Experimental results

compound	shear modulus (measured) [GPa]
PbS (polycrystal, cubic, isotropic average from single-crystal data, 293 K)	33